Measured properties

[measured] MgSiO3 (at 589 nm, clinoenstatite, synthetic, middle principal value): refractive index = 1.654
[measured] Na2SO4 (at 589 nm, thenardite, middle principal value): refractive index = 1.477
[measured] FeWO4 (at 589 nm, ferberite): refractive index = 2.4
[measured] MgSO4 (powder, filler pigment): refractive index = 1.58
[measured] Co(UO2)2(AsO4)2(H2O)8 (at 589 nm, metakirchheimerite, middle principal value): refractive index = 1.643
[measured] KI (at 8840 nm): refractive index = 1.6218
[measured] K2Ca2(SO4)3 (at 589 nm, calcium langbeinite, orthorhombic, middle principal value): refractive index = 1.526
[measured] TeO2 (at 633 nm, tetragonal 422, in the basal plane): refractive index = 2.26
[measured] LiNbO3 (at 587.56 nm, congruent composition, Li/Nb = 0.946, in the basal plane): refractive index = 2.3002
[measured] Fe4(PO4)3(OH)3(H2O)12 (at 589 nm, cacoxenite, Hellertown natural mineral, along c): refractive index = 1.635
[measured] BaSO4 (at 589 nm, barite, one index of a birefringent crystal): refractive index = 1.637
[measured] Al(SO4)(OH)(H2O)5 (P21/c, at 589 nm, jurbanite, middle principal value): refractive index = 1.473
[measured] Pb5(AsO3)3Cl (P63, at 589 nm, finnemanite, along c): refractive index = 2.2847
[measured] Na3MgCO3PO4 (at 589 nm, bradleyite, greatest principal value): refractive index = 1.56
[measured] Tl2SeO4 (at 589 nm, greatest principal value): refractive index = 1.964
[measured] Al2O3 (at 589 nm, γ): refractive index = 1.696